Experimental results

| composition | density [g/cm³], experimental |
|---|---|
| Co(IO3)2 (298 K) | 5.09 |
| H2 (para-hydrogen, hexagonal) | 0.089 |
| BaTiSi3O9 (benitoite, specific gravity of natural mineral) | 3.7 |
| Sn (white) | 7.265 |